Reported measurements

In the laboratory, CsMnCl3 (6H, to perovskite, 973 K) shows a transition pressure of 25 kbar. According to lab measurements, CdS (P63mc, wurtzite, to rock salt structure, 293 K) has a transition pressure of 30 kbar. In the laboratory, SiO2 (β quartz, to α quartz, 1001 K) shows a transition pressure of 6 kbar. In the laboratory, Si (Fd-3m, diamond, to beta-Sn structure) shows a transition pressure of 125 kbar. In the laboratory, Ba (I, to phase II; pressure-scale fixed point) shows a transition pressure of 55 kbar. According to lab measurements, Al2SiO5 (sillimanite, to triclinic Al2(O/SiO4) with all Al six-coordinated, 1473 K) has a transition pressure of 17 kbar. According to lab measurements, CdTe (F-43m, zincblende, to rock-salt (B1)) has a transition pressure of 36 kbar. In the laboratory, AlSb (F-43m, zinc blende, to orthorhombic distorted rock salt) shows a transition pressure of 77 kbar. According to lab measurements, Fe2SiO4 (Pnma, olivine, to spinel, 1273 K) has a transition pressure of 49 kbar. According to lab measurements, Yb (Fm-3m, A1 (fcc), to A2 (bcc), 298 K) has a transition pressure of 40 kbar. In the laboratory, Rb (approximate; sharp resistance rise, probable s to d electronic transition, 296 K) shows a transition pressure of 145 kbar. According to lab measurements, SiO2 (quartz, to coesite, solid pressure medium, 773 K) has a transition pressure of 25.1 kbar. According to lab measurements, KNO3 has a transition pressure of 3.6 kbar. According to lab measurements, CdS (to NaCl (B1) structure) has a transition pressure of 33 kbar. In the laboratory, Se (trigonal, to metallic phase, sharp resistivity drop) shows a transition pressure of 180 kbar. In the laboratory, MgGeO3 (pyroxene, to ilmenite structure, approximate, 973 K) shows a transition pressure of 25 kbar. In the laboratory, Ce (γ (fcc), to α phase, 298 K) shows a transition pressure of 7 kbar. In the laboratory, GaSb (F-43m, zincblende, to A5 (beta-Sn), on increasing pressure, 298 K) shows a transition pressure of 62 kbar. In the laboratory, MnSiO3 (to garnet, approximate, high-temperature synthesis) shows a transition pressure of 100 kbar. According to lab measurements, GaSb (F-43m, zincblende, to beta-Sn-like tetragonal structure, 298 K) has a transition pressure of 62 kbar. In the laboratory, GeTe (R3m, rhombohedral, to cubic NaCl structure, 298 K) shows a transition pressure of 35 kbar. According to lab measurements, Fe3O4 (magnetite, to high-pressure phase, static compression) has a transition pressure of 250 kbar. According to lab measurements, Sm0.80Eu0.20S (black semiconducting, to metallic phase, valence transition, increasing pressure) has a transition pressure of 15 kbar. In the laboratory, Sm4Bi3 (I-43d, anti-Th3P4, approximate, breakdown of anti-Th3P4 structure, after isostructural valence transition) shows a transition pressure of 100 kbar. According to lab measurements, CeP (Fm-3m, B1, to B1 with delocalized f electrons, isostructural) has a transition pressure of 55 kbar. In the laboratory, Pr (dhcp, to fcc, 298 K) shows a transition pressure of 40 kbar. In the laboratory, Fe (α, to ε phase, on up-stroke) shows a transition pressure of 112 kbar. According to lab measurements, Si (beta-Sn, to simple hexagonal structure) has a transition pressure of 160 kbar. In the laboratory, RbCl (6-coordinate, to 8-coordinate structure) shows a transition pressure of 5.5 kbar. According to lab measurements, H2O (ice V, to ice VI, 273.31 K) has a transition pressure of 6.26 kbar. In the laboratory, H2O (ice I, to ice III, at triple point with liquid, 251.15 K) shows a transition pressure of 2.07 kbar. According to lab measurements, Cs (Fm-3m, fcc, to isostructural collapsed fcc phase) has a transition pressure of 42.5 kbar.